[experimental] Al2O3 (R-3c, corundum, from specific gravity): density = 4.02 g/cm³
[experimental] La0.6Sr0.4MnO3 (R-3c, powder, rhombohedral perovskite): density = 6.3 g/cm³
[experimental] SbNb0.83Ta0.17O4 (stibiocolumbite, natural mineral, Ta:Nb = 1:4.8): density = 5.98 g/cm³
[experimental] KCuZnTe2 (tetragonal, calculated from X-ray cell): density = 5.172 g/cm³
[experimental] AuIn2: density = 10.3 g/cm³
[experimental] Cu2HgGeS4 (low-temperature tetragonal, calculated from X-ray cell): density = 5.5339 g/cm³
[experimental] Tl6SeI4 (P4/mnc): density = 7.4 g/cm³
[experimental] Pb6Ag4Sb10S23 (ramdohrite): density = 5.43 g/cm³
[experimental] Fe2O3 (α, mineral): density = 5.24 g/cm³
[experimental] Sr(Cu0.33Sb0.67)O3 (perovskite-type): density = 6.283 g/cm³
[experimental] Ta (Im-3m, bcc, 293 K): density = 16.6 g/cm³
[experimental] Pt (commercial grade): density = 21.5 g/cm³